Values from experiment

compound	hyperfine field (measured) [T]
Fe2O3 (powder, ε, orthorhombic, Fe3 site, for Fe, 298 K)	38.4
SrFe12O19 (M-type hexaferrite, 2b trigonal bipyramidal site, for Fe, 298 K)	42.2
FeOOH (Pnma, goethite, approximate, for Fe, 298 K)	38
FeNi3 (component of multiphase Ni0.50Fe0.50Si2 sample, for Fe, 298 K)	30.1